compound & method & spontaneous polarisation [μC/cm²] \\
\hline
NH4HSO4 (maximum, above 154 K, along c) & experiment & 0.87 \\
BaTiO3 (P4mm, tetragonal perovskite, remanent polarisation, along [001], 298 K) & experiment & 27 \\
Sm2(MoO4)3 (orthorhombic, along c, 298 K) & experiment & 0.24 \\
BiFeO3 (film, monoclinic, saturation polarisation, approximate) & experiment & 60 \\
KH2PO4 (maximum spontaneous polarisation) & experiment & 5 \\
Bi4Ti3O12 (film, single-crystal film on Pt (001), RF sputtered) & experiment & 48 \\
Eu2(MoO4)3 (298 K) & experiment & 0.14 \\
SbSI (ferroelectric, maximum value, approximate) & experiment & 20 \\